Experimental results

CrF3 (298 K) by measurement -> formation enthalpy -1110 kJ/mol
CaUO4 (298 K) by measurement -> formation enthalpy -2000 kJ/mol
CrO3 (298 K) by measurement -> formation enthalpy -591 kJ/mol
MnO2 by measurement -> formation enthalpy -525 kJ/mol
CdCl2(H2O)1 (298 K) by measurement -> formation enthalpy -688 kJ/mol
Fe3O4 (magnetite, 298.15 K) by measurement -> formation enthalpy -1120 kJ/mol
MgCO3 (298 K) by measurement -> formation enthalpy -1120 kJ/mol
CuBr (298 K) by measurement -> formation enthalpy -106 kJ/mol
CoSi2 by measurement -> formation enthalpy -103 kJ/mol
CdS (298 K) by measurement -> formation enthalpy -149 kJ/mol
CsOH (298 K) by measurement -> formation enthalpy -407 kJ/mol
SnBr4 (orthorhombic) by measurement -> formation enthalpy -406 kJ/mol
Ag2F by measurement -> formation enthalpy -212 kJ/mol
S (monoclinic, relative to rhombic S, 298 K) by measurement -> formation enthalpy 0.29 kJ/mol
CaCrO4 (298 K) by measurement -> formation enthalpy -1380 kJ/mol
Cr2O3 (eskolaite, 298 K) by measurement -> formation enthalpy -1140 kJ/mol
Li2TiO3 by measurement -> formation enthalpy -1670 kJ/mol
Al(OH)3 (298 K) by measurement -> formation enthalpy -1270 kJ/mol
Sm2S3 (298.15 K) by measurement -> formation enthalpy -1060 kJ/mol
Cs2Te by measurement -> formation enthalpy -361 kJ/mol
CsI3 (orthorhombic) by measurement -> formation enthalpy -361 kJ/mol
RbO2 (CaC2 type) by measurement -> formation enthalpy -288 kJ/mol
NaClO3 (298 K) by measurement -> formation enthalpy -359 kJ/mol
SrUO3 (298.15 K) by measurement -> formation enthalpy -1670 kJ/mol
U3O8 (α, 298 K) by measurement -> formation enthalpy -3570 kJ/mol
FeSO4(H2O)4 (rozenite, 298 K) by measurement -> formation enthalpy -2130 kJ/mol
Ag2S (298 K) by measurement -> formation enthalpy -33 kJ/mol
NaAlSi2O6 (298 K) by measurement -> formation enthalpy -3030 kJ/mol
K2CO3 (powder, 298.15 K) by measurement -> formation enthalpy -1150 kJ/mol
PbO (α, tetragonal) by measurement -> formation enthalpy -219 kJ/mol
NaWF6 by measurement -> formation enthalpy -2210 kJ/mol
MoSe2 (298 K) by measurement -> formation enthalpy -234 kJ/mol